Reported measurements

In the laboratory, SnO2 (3d5/2, C 1s read at 286.9 eV, for Sn) shows a core-level binding energy of 486.8 eV. According to lab measurements, Cr(OH)3 (Cr 2p3/2, for Cr) has a core-level binding energy of 577.2 eV. In the laboratory, La0.5Ca0.5MnO3 (2p1/2, Mn3+ component, for Mn) shows a core-level binding energy of 652.6 eV. In the laboratory, Cu2ZnSn(S0.3Se0.7)4 (2p, for S) shows a core-level binding energy of 161.6 eV.